Measured properties

composition & method & unit cell \\
\hline
La1.5Ca0.5Co0.97Cr0.03O4 (powder, nominal composition, excess interstitial oxygen, 10 K) & experiment & a = 5.436 Å, b = 5.43 Å, c = 12.373 Å \\
ZnMn2O4 (H1_1 type, tetragonal) & experiment & a = 5.75 Å, c = 9.17 Å \\
MoO3(H2O) (triclinic) & experiment & a = 6.553 Å, b = 7.372 Å, c = 3.707 Å \\
YBa2Cu3O7 (orthorhombic, nominal composition, oxygen content 7-delta, 298 K) & experiment & a = 3.824 Å, b = 3.887 Å, c = 11.657 Å \\
KMg3AlSi3O10F2 (fluor-phlogopite, 1M mica) & experiment & a = 5.299 Å, b = 9.188 Å, c = 10.135 Å \\
FeCaAlS(OH)5 (vyalsovite) & experiment & a = 14.2 Å, b = 20.98 Å, c = 5.496 Å \\
Fe(NH3)6Br2 (K2PtCl6 type) & experiment & a = 10.47 Å \\
NaCN (cP12) & experiment & a = 5.89 Å \\
Tl0.75Pb0.25Sr2CaCu2O7 & experiment & a = 3.802 Å, c = 12.174 Å \\
RbGa(SO4)2(H2O)12 (alum) & experiment & a = 12.295 Å \\
Mg1.6Fe1.2Ca0.2Al2(SiO4)3 (Ia-3d, pyrope garnet, natural sample) & experiment & a = 11.556 Å \\
Ca10(VO4)6F2 (P63/m, apatite) & experiment & a = 9.68 Å, c = 7.01 Å \\
NbS2 (rhombohedral) & experiment & a = 3.33 Å, c = 17.81 Å \\
Bi1.8Pb0.2Sr2CuO6 (2201, orthorhombic subcell of modulated structure, 298 K) & experiment & a = 5.4 Å, b = 5.44 Å, c = 24.2 Å \\
KNa3Al4Si4O16 (P63, nepheline) & experiment & a = 9.993 Å, c = 8.374 Å \\
VO2 (M2, stabilised by slight Cr substitution, setting A112/m, unique axis c) & experiment & a = 4.526 Å, b = 9.066 Å, c = 5.797 Å \\
CoTe2 (P-3m1, CdI2 type, high-temperature form) & experiment & a = 3.792 Å, c = 5.414 Å \\
Ce5NiGe2 (Ce5NiGe2 type) & experiment & a = 11.76 Å, c = 6.429 Å \\
CaMgSi2O6 (diopside, synthetic end-member) & experiment & a = 9.752 Å, b = 8.926 Å, c = 5.248 Å \\
Y23O20F29 (fluorite-derived ordered superstructure, long-period superstructure repeat, ideal composition of assigned stacking) & experiment & c = 126.7 Å \\
KNO3 (niter, aragonite type) & experiment & a = 6.431 Å, b = 9.164 Å, c = 5.414 Å \\
Zr7Ni10 (orthorhombic) & experiment & b = 9.156 Å \\
GdBa2Cu3O7 (nominal O7) & experiment & c = 11.703 Å \\
La0.85Zn0.15FeO3 (powder, orthoferrite, nominal composition) & experiment & a = 5.564 Å, b = 7.855 Å, c = 5.551 Å \\